Reported measurements

As measured, Mn2As (P4/nmm, C38) is found to have a unit cell of a = 3.785 Å, c = 6.265 Å.